Reported measurements

Measurements on B4C (ceramic, indicative value) yield a Vickers hardness of 2700 kgf/mm².
By experiment, one obtains for Fe (annealed plate, HV0.2) a Vickers hardness of 119 kgf/mm².
Measurements on Pd (Fm-3m, fcc, annealed) yield a Vickers hardness of 37 kgf/mm².
Measurements on W (99.95% pure, sintered and annealed) yield a Vickers hardness of 360 kgf/mm².
Measurements on Fe3O4 (magnetite, 100 g load, average, natural mineral) yield a Vickers hardness of 592 kgf/mm².
By experiment, one obtains for TiB2 (film, approximate, microhardness of coating on cemented carbide, 298 K) a Vickers hardness of 3000 kgf/mm².
By experiment, one obtains for Ti (polycrystal, commercially pure, 298 K) a Vickers hardness of 150 kgf/mm².
Measurements on Ti (polycrystal, HV1 load, commercially pure, sintered, about 2% porosity) yield a Vickers hardness of 342 kgf/mm².